{"formula": "KClO3 (2p3/2, for Cl)", "source": "lab-measured", "core-level binding energy [eV]": 206.5}
{"formula": "Fe4N (γ', 1s, for N)", "source": "lab-measured", "core-level binding energy [eV]": 396.8}
{"formula": "Tb (4p1/2, for Tb)", "source": "lab-measured", "core-level binding energy [eV]": 311}
{"formula": "DyMn0.5Fe0.5O3 (Pnma, powder, orthorhombic perovskite, 2p1/2, C 1s at 284.6 eV, for Fe)", "source": "lab-measured", "core-level binding energy [eV]": 724.3}
{"formula": "PdO2 (3d5/2, for Pd)", "source": "lab-measured", "core-level binding energy [eV]": 337.9}
{"formula": "SrF2 (3p1/2, for Sr)", "source": "lab-measured", "core-level binding energy [eV]": 280}
{"formula": "Bi2Sr2CaCu2O8 (ceramic, O 1s, lower-energy peak of two, approximate, for O)", "source": "lab-measured", "core-level binding energy [eV]": 529.2}
{"formula": "Ca (2p3/2, relative to Fermi level, for Ca)", "source": "lab-measured", "core-level binding energy [eV]": 346.4}
{"formula": "Sr(OH)2 (O 1s, for O)", "source": "lab-measured", "core-level binding energy [eV]": 530.3}
{"formula": "Pb (4d5/2, for Pb)", "source": "lab-measured", "core-level binding energy [eV]": 413}
{"formula": "Nb (4s, for Nb)", "source": "lab-measured", "core-level binding energy [eV]": 56.4}
{"formula": "KF (2p1/2, for K)", "source": "lab-measured", "core-level binding energy [eV]": 295.8}
{"formula": "(In0.42Ga0.58)2O3 (film, 3d5/2, for In)", "source": "lab-measured", "core-level binding energy [eV]": 444.4}
{"formula": "GeO2 (film, Ge 3d, thin surface oxide on Ge, for Ge)", "source": "lab-measured", "core-level binding energy [eV]": 32.5}
{"formula": "TiB2 (B 1s, for B)", "source": "lab-measured", "core-level binding energy [eV]": 187.5}
{"formula": "FeS2 (Pa-3, powder, pyrite, lower-energy S component, line not stated; surface oxidised at pH 11, for S)", "source": "lab-measured", "core-level binding energy [eV]": 162.21}
{"formula": "Mn3O4 (Mn 2p3/2, for Mn)", "source": "lab-measured", "core-level binding energy [eV]": 642.2}
{"formula": "Gd (4p3/2, for Gd)", "source": "lab-measured", "core-level binding energy [eV]": 271}
{"formula": "MgO (1s, literature value used as charge reference, for O)", "source": "lab-measured", "core-level binding energy [eV]": 531}
{"formula": "WO3 (film, hexagonal, 4f5/2, C 1s reference 284.6 eV, for W)", "source": "lab-measured", "core-level binding energy [eV]": 38.11}
{"formula": "GaP (3d, for Ga)", "source": "lab-measured", "core-level binding energy [eV]": 19.3}
{"formula": "Fe3O4 (3p, one of two maxima, mixed Fe2+ and Fe3+, for Fe)", "source": "lab-measured", "core-level binding energy [eV]": 55.2}
{"formula": "Cu31S16 (djurleite, S 2p, sulfide peak, unleached mineral with minor Cu2S, for S)", "source": "lab-measured", "core-level binding energy [eV]": 161.8}
{"formula": "RbCl (3p1/2, for Rb)", "source": "lab-measured", "core-level binding energy [eV]": 247.8}